Laboratory data

When K2Cr2O7 (parallel to main crystal axis, 273 K) is measured, the thermal conductivity is 1.7 W/(m K).
When Cu (373 K) is measured, the thermal conductivity is 378 W/(m K).
Researchers measured TiB2 (polycrystal, sintered, 0.58 wt% oxygen impurity, 298 K) and found that its thermal conductivity is 90 W/(m K).
Researchers measured CdGeP2 (298 K) and found that its thermal conductivity is 8.4 W/(m K).
Researchers measured Au0.9997Fe0.0003 (annealed, 300 K) and found that its thermal conductivity is 310 W/(m K).
Researchers measured CaO (zero porosity, 673 K) and found that its thermal conductivity is 9.2 W/(m K).
Researchers measured Ga2O3 (β, along [100], 298 K) and found that its thermal conductivity is 13 W/(m K).
When As2S3 (amorphous, 298 K) is measured, the thermal conductivity is 0.1674 W/(m K).